Measured properties

Measurements on Cr yield a work function of 4.3 eV.

By experiment, one obtains for Si (Fd-3m, diamond) a work function of 4.75 eV.

By experiment, one obtains for TiN (film, capacitor top electrode) a work function of 4.95 eV.

Measurements on Pd (average value) yield a work function of 4.98 eV.

Measurements on W (thermionic filament) yield a work function of 4.5 eV.

By experiment, one obtains for GaSb ((100) face, p-type) a work function of 4 eV.

Measurements on W (polycrystal, clean ribbon in high vacuum) yield a work function of 4.6 eV.

By experiment, one obtains for PrB6 (film, from Richardson plot, thick coating) a work function of 3.12 eV.

By experiment, one obtains for Tb (polycrystal) a work function of 3.15 eV.

By experiment, one obtains for Re (polycrystal) a work function of 4.72 eV.

By experiment, one obtains for Ni a work function of 4.96 eV.

Measurements on W (Im-3m, (310) face, bcc) yield a work function of 4.35 eV.

By experiment, one obtains for Cd (approximate, surface-state dependent) a work function of 4.11 eV.

By experiment, one obtains for Pb ((100) face) a work function of 4.01 eV.

By experiment, one obtains for Ni (Fm-3m, A1 (fcc)) a work function of 5.01 eV.

By experiment, one obtains for Re a work function of 4.97 eV.

Measurements on Ba (bcc) yield a work function of 2.7 eV.

Measurements on Th yield a work function of 3.41 eV.

Measurements on NbC yield a work function of 3.8 eV.

Measurements on As yield a work function of 4.72 eV.

Measurements on Ti3SiC2 yield a work function of 5.07 eV.

By experiment, one obtains for C a work function of 4.8 eV.

By experiment, one obtains for Re (polycrystal) a work function of 4.85 eV.

By experiment, one obtains for NiO ((100) face, UHV cleaved) a work function of 4.4 eV.

Measurements on Sn yield a work function of 4 eV.

By experiment, one obtains for ThB6 (effective Richardson value with fitted prefactor A) a work function of 2.92 eV.

By experiment, one obtains for Cu2O (Pn-3m, cuprite, approximate value, 300 K) a work function of 4.84 eV.

By experiment, one obtains for LaB6 (apparent (Richardson) work function) a work function of 2.68 eV.

Measurements on Yb (film, thick film on tungsten) yield a work function of 2.6 eV.

Measurements on Nb yield a work function of 3.99 eV.

Measurements on Si (Fd-3m, diamond) yield a work function of 4.52 eV.

By experiment, one obtains for La2O3 (film, coating on metal, extrapolated to 0 K from linear high-temperature fit) a work function of 3 eV.